Measured properties

Q: What heat capacity has been measured for Lu (298 K)?
A: 26 J/(mol K).

Q: What heat capacity has been measured for Ag2O (298 K)?
A: 67 J/(mol K).

Q: What heat capacity has been measured for UO2 (298 K)?
A: 63 J/(mol K).

Task: give the experimental result for ZnBr2 (298 K).
Answer: heat capacity 66 J/(mol K)

Task: give the experimental result for As (α, 298 K).
Answer: heat capacity 25 J/(mol K)

Q: What heat capacity has been measured for Al2O3 (corundum, 298 K)?
A: 79 J/(mol K).

Q: What heat capacity has been measured for BeS (298 K)?
A: 34 J/(mol K).

Task: give the experimental result for Cu (electrolytic tough pitch, commercial purity).
Answer: heat capacity 24 J/(mol K)